Reported measurements

MgSO4(H2O)4 (leonhardite, monoclinic) | experimental | monoclinic angle β 90.85 °
CaSO4(H2O)0.67 (monoclinic I2) | experimental | monoclinic angle β 90.21 °
K(H3O)(UO2)(SiO4) (boltwoodite) | experimental | monoclinic angle β 105.8 °
BCl2N3 | experimental | monoclinic angle β 99.74 °
Cs4Ge2Se8 (monoclinic) | experimental | monoclinic angle β 121.71 °
MnP4O11 (monoclinic P21/c polymorph) | experimental | monoclinic angle β 109.6 °
Ag3TlF6 (cryolite type) | experimental | monoclinic angle β 91.3 °
Nb2SiTe4 (monoclinic) | experimental | monoclinic angle β 97.97 °
Ag3InF6 (cryolite type) | experimental | monoclinic angle β 91.6 °
MgMn4(Fe0.5Al0.5)4Zn4(PO4)8(OH)4(H2O)20 (ferraioloite, 298 K) | experimental | monoclinic angle β 91.031 °
Pu (α, 298 K) | experimental | monoclinic angle β 101.97 °
RbPr(SO4)2(H2O)4 (powder) | experimental | monoclinic angle β 96.65 °
O (α, low-temperature solid) | experimental | monoclinic angle β 132.53 °
Ba1.92Ca0.46K0.07Al4.65Si11.26O32(H2O)12 (harmotome, 298 K) | experimental | monoclinic angle β 124.81 °
Ag2CO3 (monoclinic) | experimental | monoclinic angle β 91.96 °
Na2CO3 (natrite) | experimental | monoclinic angle β 101 °
Pb2SiO4 | experimental | monoclinic angle β 93 °
PrOOH (monoclinic) | experimental | monoclinic angle β 107.81 °
Na2H2P2O7(H2O)6 | experimental | monoclinic angle β 117.69 °
Al18Si12N8O39 (X-phase, monoclinic, monoclinic cell) | experimental | monoclinic angle β 108.96 °
Ag1.75InSb5.75Se11 (monoclinic, 153 K) | experimental | monoclinic angle β 105.83 °
Zn2P2O7 (α, I2/c setting) | experimental | monoclinic angle β 106.35 °
CuMnF5(H2O)7 (powder, monoclinic, 298 K) | experimental | monoclinic angle β 96.4 °
Na1.2V3O8 | experimental | monoclinic angle β 107.37 °